Values from experiment

composition & method & resistivity [μΩ cm] \\
\hline
Ti (P63/mmc, polycrystal, hcp, 99.92 wt% pure, arc-melted, no heat treatment, 273 K) & experiment & 42 \\